Values from experiment

Experiments find that S (monoclinic, 298.15 K) has a standard entropy of 32.5 J/(mol K).
Experiment gives Rb (298 K) a standard entropy of 76.2 J/(mol K).